{"formula": "Fe (polycrystal, α)", "source": "lab-measured", "bulk modulus [GPa]": 159}
{"formula": "SrO (Fm-3m, rocksalt)", "source": "lab-measured", "bulk modulus [GPa]": 86.7}